Values from experiment

[experimental] CeCoSi3 (BaNiSn3 type): superconducting temperature = 1.4 K
[experimental] La1.3Sr0.7Ca0.5Y0.5Cu2O6 (I4/mmm, ceramic, 326 structure, tetragonal, zero resistance, nominal composition, O2-HIP annealed): superconducting temperature = 20 K
[experimental] Ba4C60 (Immm, body-centred orthorhombic): superconducting temperature = 6.8 K
[experimental] Pr0.5Pt4Ge12 (Im-3, polycrystal, filled skutterudite, zero field, nominal composition, impurity phases present): superconducting temperature = 7.66 K
[experimental] Nb3Al (Pm-3n, polycrystal, A15, onset, porous sintered sample, probably Al-deficient (about 20 at.% Al)): superconducting temperature = 14.2 K
[experimental] Mo6Te6I2 (Chevrel phase): superconducting temperature = 2.6 K
[experimental] Hg0.8Tl0.2Ba2CuO4.446 (ceramic, onset, oxygen annealed): superconducting temperature = 98 K
[experimental] AgLa (Pm-3m, CsCl type): superconducting temperature = 0.9 K
[experimental] GdBa2Cu3O7 (zero resistance): superconducting temperature = 92 K
[experimental] Y0.7Pr0.3Ba2Cu3O7.05: superconducting temperature = 49 K
[experimental] LuRuB2 (LuRuB2 type, orthorhombic): superconducting temperature = 9.9 K
[experimental] Ti0.6V0.4 (Im-3m, bcc): superconducting temperature = 7 K